formula, source, Curie temperature [°C]
"Mn3.944Zn0.056N0.986 (powder, perovskite type)", measured, 460
"Ni (annealed, 99.9% Ni)", measured, 358
Ni0.35Zn0.65Fe2O4 (polycrystal), measured, 190
"Fe0.710Ni0.290 (30 wt% Ni, soft magnetic alloy)", measured, 50
Fe2B (tetragonal), measured, 742
Mn0.64Zn0.48Fe1.88O4.02, measured, 73
"Ni (Fm-3m, fcc)", measured, 353
"Fe (α, bcc)", measured, 770
MnP (measured on alloys with 17-34% P), measured, 25
"Pt0.767Cr0.233 (ordered fcc, 7.5 wt% Cr, approximate)", measured, 100
Co (99.6 wt% Co), measured, 1120
"CoPt (ordered face-centred tetragonal, approximate value)", measured, 500
CuFe2O4 (spinel), measured, 455
"FeRh (Pm-3m, CsCl type, about 50 at.% Fe; ferromagnetic only above 60 C)", measured, 400
"Mg1.0933Fe1.86V0.0467O4 (Fd-3m, ceramic, spinel, slowly cooled at 10 C/h)", measured, 305
"Co (polycrystal, powder-rolled high-purity strip)", measured, 1121
"Bi0.3La0.3Sr0.4MnO3 (ceramic, tetragonal perovskite-type, approximate)", measured, 85
"Co21Sn2B6 (Fm-3m, tau (Cr23C6 type))", measured, 152
"CrO2 (P42/mnm, rutile)", measured, 119
Ni (99% Ni), measured, 358
BaMn2Fe16O27 (W-type hexagonal ferrite), measured, 415
Ni3Mn (ordered structure), measured, 470
Ba2Co2Fe12O22, measured, 343
"NiFe1.03Ga0.242Al0.728O4 (Fd-3m, spinel)", measured, 209